- GaP (approximate): band gap (experimental) 2.26 eV
- AlN (direct, approximate, 298 K): band gap (experimental) 6.0 eV
- ZnO (P63mc, wurtzite): band gap (experimental) 3.44 eV
- AlAs (indirect, extrapolated to 0 K, 0 K): band gap (experimental) 2.24 eV
- CdTe0.6Se0.4 (composition approximate): band gap (experimental) 1.4 eV
- Ru2Si3 (orthorhombic, bulk sample, from high-temperature electrical measurements, electrical resistivity): band gap (experimental) 0.7 eV
- RuS2: band gap (experimental) 1.4 eV
- Ga0.48In0.52As: band gap (experimental) 0.75 eV
- NiO: band gap (experimental) 4.3 eV
- MgY2S4 (monoclinic): band gap (experimental) 2.38 eV
- CdTe (Γ6-Γ8 separation, 77 K): band gap (experimental) 1.55 eV
- GaP (cubic (-43m)): band gap (experimental) 2.26 eV
- AlAs (indirect, 300 K): band gap (experimental) 2.3 eV
- AlAs (F-43m, zincblende, indirect, X valley, 300 K): band gap (experimental) 2.13 eV
- Bi0.87Sb0.13 (thermal gap, low temperature, resistance vs temperature): band gap (experimental) 0.02 eV
- La2S3: band gap (experimental) 2.77 eV
- KBiO3: band gap (experimental) 2.04 eV
- Cu2ZnSnSe4 (direct): band gap (experimental) 0.94 eV
- GaAs (cubic, -43m): band gap (experimental) 1.42 eV
- SrTiO3 (Pm-3m, cubic perovskite): band gap (experimental) 3.4 eV
- FeAs2 (thermal gap, intrinsic above 170 K, resistivity vs temperature): band gap (experimental) 0.22 eV
- In0.535Ga0.465As: band gap (experimental) 0.7 eV
- LaTiO3 (antiferromagnetic insulating state, below 125 K): band gap (experimental) 0.2 eV
- CdSe (bulk): band gap (experimental) 1.84 eV
- Yb2S3 (cubic): band gap (experimental) 2.38 eV
- Ag6HgSiSe6 (orthorhombic, γ-phase): band gap (experimental) 1.0 eV
- Ga0.5In0.5P (direct, ordered alloy (GaP-InP monolayer superlattice on {111})): band gap (experimental) 1.84 eV
- SiC (moissanite): band gap (experimental) 3.0 eV
- K2Ag2Sn2S6 (orthorhombic): band gap (experimental) 2.43 eV
- RbPb3.5Bi11.4Se20: band gap (experimental) 0.54 eV
- CuInS2 (direct, approximate): band gap (experimental) 1.5 eV
- PbS (direct, 77 K): band gap (experimental) 0.31 eV